Experimental results

composition	bond length (experimental) [Å]
FeP4 (P21/c, monoclinic, average, P atoms with three P neighbours, for P-P)	2.239
LiAl(MoO4)2 (P-1, shortest Li-O distance, error about 0.1 A, for Li-O)	1.88
NaZnHP2O7 (shortest P-O distance, for P-O)	1.488
K2MnF5(H2O) (equatorial F, medium bond, for Mn-F)	1.842